## K2VF6 (P-3m1, trigonal K2GeF6 type)
Measured results
unit cell: a = 5.67 Å, c = 4.64 Å

## SrH2 (powder, cotunnite, 298 K)
Measured results
unit cell: a = 6.38 Å, b = 3.871 Å, c = 7.323 Å